Laboratory data

Researchers measured UO2(NO3)2(H2O)6 (at 589 nm, orthorhombic, least principal value) and found that its refractive index is 1.485.
Researchers measured C (Fd-3m, at 589 nm, diamond, average over directions) and found that its refractive index is 2.42.
Researchers measured GaAs (polycrystal, at 2070 nm, Se- or Te-doped, n~1e18 cm-3, 300 K) and found that its refractive index is 3.33.
Researchers measured BaVO(SiO3)2 (Ama2, at 589 nm, suzukiite, natural, contains about 3.2% SrO, least principal value) and found that its refractive index is 1.73.
Researchers measured (NH4)3HP2O7(H2O)1 (P-1, at 589 nm, triclinic, greatest principal value) and found that its refractive index is 1.517.
Researchers measured MnHAsO4(H2O) (at 589 nm, krautite, greatest principal value) and found that its refractive index is 1.686.
Researchers measured Y3Al5O12 (ceramic, at 333 nm, 1.0 at% Nd-doped, transparent ceramic) and found that its refractive index is 1.89.
Researchers measured Ca3(SO3)2(SO4)(H2O)12 (R-3c, at 589 nm, orschallite, in the basal plane) and found that its refractive index is 1.494.
Researchers measured Na2Mg3Si6O16(H2O)8 (at 589 nm, loughlinite, greatest principal value) and found that its refractive index is 1.525.
When Na2Ca3Si6O16 (at 589 nm, devitrite, greatest principal value) is measured, the refractive index is 1.579.
When CaWO4 (at 589 nm, scheelite, along c) is measured, the refractive index is 1.94.
When Rh (film, at 546 nm, evaporated mirror coating) is measured, the refractive index is 1.62.
When ZnTe (at 633 nm, cubic) is measured, the refractive index is 2.983.
When KNbO3 (at 488 nm, along b) is measured, the refractive index is 2.2275.
Researchers measured ZnSe (at 3000 nm) and found that its refractive index is 2.438.
Researchers measured LiAlSiO4 (at 589 nm, high eucryptite, mean of principal indices) and found that its refractive index is 1.522.
Researchers measured C (Fd-3m, at 700 nm, diamond, Type IIa) and found that its refractive index is 2.4062.
Researchers measured NaAlSi3O8 (at 589 nm, albite, average index) and found that its refractive index is 1.53.
When K3ZrF7 (at 589 nm, cubic) is measured, the refractive index is 1.408.
Researchers measured C (diamond, type II, infrared, 7-1000 um window range) and found that its refractive index is 2.4.
Researchers measured Ce2O3 and found that its refractive index is 2.19.
When RbH2PO4 (at 435.8 nm, in the basal plane, 298 K) is measured, the refractive index is 1.5165.
When YAlO3 (doped with 1 at.% Nd, along c, 298 K) is measured, the refractive index is 1.952.
Researchers measured ZnSe (polycrystal, at 540 nm) and found that its refractive index is 2.6754.